Reported measurements

composition & method & Poisson's ratio \\
\hline
La (α, dhcp) & experiment & 0.28 \\
Al2O3 (R-3c, ceramic, α, 99.9% pure, grain size 15-45 um) & experiment & 0.22 \\
Ho (hcp) & experiment & 0.231 \\
MgO (Fm-3m, rock salt, Hill average from single-crystal constants, 300 K) & experiment & 0.183 \\